## CuInTe2
Measured results
band gap: 1.05 eV

## Si (diamond, indirect, 0 K)
Measured results
band gap: 1.17 eV

## CuInSe2 (direct, n-type, rounded value)
Measured results
band gap: 1.0 eV

## Si3N4 (amorphous, film, hydrogenated (a-Si3N4:H))
Measured results
band gap: 5.3 eV

## CaTiO3 (perovskite, commercial sample)
Measured results
band gap: 3.49 eV

## Ga0.32In0.68As (film, approximate value, 298 K)
Measured results
band gap: 0.6 eV

## CuCl (γ, direct)
Measured results
band gap: 3.4 eV

## MoTe2 (unstrained, layered flake in photodetector)
Measured results
band gap: 1.04 eV

## Se (amorphous, mobility gap)
Measured results
band gap: 2.22 eV

## AlN (extrapolated to 0 K, 0 K)
Measured results
band gap: 6.23 eV

## WO3 (monoclinic)
Measured results
band gap: 2.35 eV

## Cs4CuSb2Cl12 (layered vacancy-ordered perovskite)
Measured results
band gap: 1.02 eV

## Cs3Bi2Br9 (undoped)
Measured results
band gap: 2.59 eV

## SiO2
Measured results
band gap: 9.5 eV

## CuSbS2 (film, p-type)
Measured results
band gap: 1.5 eV

## In0.03Ga0.97As0.99N0.01 (film, approximate, p-type HBT base layer)
Measured results
band gap: 1.2 eV

## CdS0.08Se0.92 (bulk value)
Measured results
band gap: 1.83 eV

## Rb2Hg6S7
Measured results
band gap: 1.55 eV

## LaAlO3 (amorphous)
Measured results
band gap: 6.2 eV

## Bi0.67Ba0.33Fe0.67Ti0.33O3 (ceramic, approximate)
Measured results
band gap: 2.6 eV

## CuInSe2 (tetragonal, direct)
Measured results
band gap: 1.01 eV

## ZrO2 (approximate)
Measured results
band gap: 5.7 eV

## PbTe (Fm-3m, rock salt, direct, at zone edge along <111>, 77 K)
Measured results
band gap: 0.22 eV

## HgGaInS4 (hexagonal)
Measured results
band gap: 2.41 eV

## CdS (298 K)
Measured results
band gap: 2.45 eV

## Hg3Te2I2 (direct)
Measured results
band gap: 1.93 eV

## Ga2PbSiSe6 (monoclinic)
Measured results
band gap: 1.96 eV

## CdTe (20 to 30 K)
Measured results
band gap: 1.6 eV

## GaAs0.88Sb0.12 (300 K)
Measured results
band gap: 1.15 eV

## CsI (Na- or Tl-doped scintillator)
Measured results
band gap: 6.4 eV

## Mg2Sn (Fm-3m, CaF2 type, indirect, 0 K)
Measured results
band gap: 0.35 eV

## GaAs (77 K)
Measured results
band gap: 1.52 eV